Q: What nanoindentation hardness has been measured for TiB2 (film, 2.2 um thick coating, 50 mN load)?
A: 36 GPa.

Q: What nanoindentation hardness has been measured for CdSe (film, (211) face)?
A: 1.6 GPa.

Q: What nanoindentation hardness has been measured for C0.56H0.42 (amorphous, film, hydrogenated amorphous carbon, PECVD at 400 C, low ion energy; composition in atomic fractions, 2% unassigned)?
A: 2.7 GPa.

Task: give the experimental result for Bi3Se2Te (film, 200 nm nanocrystalline PLD film, grown at 2.0e-5 Torr He).
Answer: nanoindentation hardness 2.5 GPa